Measurements on SnO (for Sn) yield a quadrupole splitting of 1.45 mm/s. Measurements on Fe2O3 (hematite, magnetically split spectrum, for Fe, 298 K) yield a quadrupole splitting of 0.24 mm/s. By experiment, one obtains for Fe(PO2Cl2)3 (for Fe, 300 K) a quadrupole splitting of 0.17 mm/s. Measurements on BaSnF4 (for Sn, 76 K) yield a quadrupole splitting of 1.953 mm/s.